Laboratory data

| formula | activation energy of ionic conduction [eV], experimental |
|---|---|
| Ag2HgI4 (powder, α, 323 to 353 K) | 0.44 |
| LiBr (433 to 633 K) | 0.43 |
| La0.85Sr0.15Ga0.9Mg0.1O2.875 (for O) | 0.98 |
| Ce0.8Gd0.2O1.9 (ceramic, from Arrhenius fit of sigma*T, for O) | 0.78 |
| Ag2Se (polycrystal, β, ionic part of conductivity, Ag environment, for Ag, 373 to 403 K) | 0.39 |
| LiI (polycrystal, 523 to 623 K) | 0.92 |
| (CeO2)0.85(CaO)0.15 (Fm-3m, fluorite, for O) | 0.75 |
| Al2O3 (extrinsic, acceptor-doped, mobility enthalpy, Al interstitials assumed carriers, for Al, along 60 deg to c) | 3.6 |
| KAg4I5 (polycrystal, 313 to 523 K) | 0.13 |
| AgI (α, superionic phase above 147 C, for Ag) | 0.05 |
| Li6PS5Cl (polycrystal, solution-synthesised, heat-treated at 550 C, for Li) | 0.27 |
| Al2O3 (extrinsic, Ti-doped, mobility enthalpy, Al vacancies assumed carriers, for Al) | 3.78 |
| Na2Co2(MoO4)3 (for Na, 453 to 786 K) | 1.2 |
| LiAl11O17 (P63/mmc, beta alumina, ion-exchanged beta alumina, for Li) | 0.24 |
| CsCl (α, 753 to 883 K) | 1.67 |
| PbZr0.52Ti0.48O3 (ceramic, attributed to doubly ionised oxygen vacancies, for O) | 1.61 |